Reported measurements

compound	core-level binding energy (experimental) [eV]
Zn0.45Cr0.05Te0.5 (F-43m, film, zincblende, 2p3/2, film with minor Cr-related phases, for Zn, 298 K)	1021.8
ZnO (2p3/2, typical value, for Zn)	1021.6
Ti (L3 (2p3/2), for Ti)	455.5
Ba (5p3/2, for Ba)	15
VOPO4 (β, V(V) surface state, for V)	518.5
InBr3 (3d5/2, for In)	446
Nd (N4,5, for Nd)	118
Cu2ZnSnS4 (film, 2p3/2, SILAR film, for S)	161.5